{"formula": "In (low temperature, calorimetric)", "source": "experimental", "Debye temperature [K]": 109}
{"formula": "Yb (effective value at T from lattice heat capacity, calorimetric, 24 K)", "source": "experimental", "Debye temperature [K]": 109.8}
{"formula": "Yb (α, calorimetric, 0 K)", "source": "experimental", "Debye temperature [K]": 117.6}
{"formula": "CdTe", "source": "experimental", "Debye temperature [K]": 162}
{"formula": "Ta (low-temperature limit Θ0, calorimetric, 1 to 20 K)", "source": "experimental", "Debye temperature [K]": 246}
{"formula": "Mg (from heat capacity fit near room temperature, calorimetric)", "source": "experimental", "Debye temperature [K]": 330}
{"formula": "Rb (Im-3m, bcc, low-temperature value)", "source": "experimental", "Debye temperature [K]": 56}
{"formula": "InN (P63mc, wurtzite, calorimetric)", "source": "experimental", "Debye temperature [K]": 660}
{"formula": "PbS (from measured sound speeds, elastic, 300 K)", "source": "experimental", "Debye temperature [K]": 213}
{"formula": "Zn (in the basal plane, diffraction)", "source": "experimental", "Debye temperature [K]": 254}
{"formula": "Dy (low-temperature value)", "source": "experimental", "Debye temperature [K]": 186}
{"formula": "Sn (calorimetric)", "source": "experimental", "Debye temperature [K]": 198}
{"formula": "Ba8Ni3.3Si42.7 (type-I clathrate, resistivity)", "source": "experimental", "Debye temperature [K]": 560}
{"formula": "Fe (fit to specific heat near half the Debye temperature, calorimetric)", "source": "experimental", "Debye temperature [K]": 420}
{"formula": "Ge (low-temperature limit T to 0, from elastic data, elastic)", "source": "experimental", "Debye temperature [K]": 374}
{"formula": "ZrZn2 (polycrystal)", "source": "experimental", "Debye temperature [K]": 371}
{"formula": "Nb3Ir (Pm-3n, A15)", "source": "experimental", "Debye temperature [K]": 409}
{"formula": "Se (trigonal, calorimetric)", "source": "experimental", "Debye temperature [K]": 152.5}
{"formula": "CsI (from measurements near half the Debye temperature)", "source": "experimental", "Debye temperature [K]": 102}
{"formula": "Bi2Sr2CaCu2O8 (ceramic, calorimetric)", "source": "experimental", "Debye temperature [K]": 250}
{"formula": "Mg1.8Fe0.2SiO4 (Pnma, olivine, elastic, 300 K)", "source": "experimental", "Debye temperature [K]": 731}
{"formula": "LiNbO3 (hexagonal)", "source": "experimental", "Debye temperature [K]": 560}
{"formula": "SiO2 (amorphous, vitreous, from low-temperature elastic constants, elastic)", "source": "experimental", "Debye temperature [K]": 495}
{"formula": "Bi2Te3", "source": "experimental", "Debye temperature [K]": 160}
{"formula": "Ho (elastic, 0 K)", "source": "experimental", "Debye temperature [K]": 188}
{"formula": "Bi (from specific heat at very low temperatures, calorimetric)", "source": "experimental", "Debye temperature [K]": 118}
{"formula": "C (Fd-3m, diamond, Debye fit near T/theta = 0.3, calorimetric)", "source": "experimental", "Debye temperature [K]": 2050}
{"formula": "Ba8Zn8Ge38 (fast cooled, diffraction)", "source": "experimental", "Debye temperature [K]": 280}
{"formula": "Y (low temperature)", "source": "experimental", "Debye temperature [K]": 256}
{"formula": "Mn (elastic)", "source": "experimental", "Debye temperature [K]": 461}
{"formula": "Fe3O4 (below Verwey transition, calorimetric, 5 to 100 K)", "source": "experimental", "Debye temperature [K]": 550}
{"formula": "Fe (Im-3m, α, low-temperature limit, calorimetric)", "source": "experimental", "Debye temperature [K]": 463}